Experimental results

According to lab measurements, Mn5Si2O8(OH)2 (P21/c, at 589 nm, alleghanyite, middle principal value) has a refractive index of 1.78.